- Ce2O3 (298 K): formation enthalpy (lab-measured) -1820 kJ/mol
- Cs2NaPuCl6 (298.15 K): formation enthalpy (lab-measured) -2294.2 kJ/mol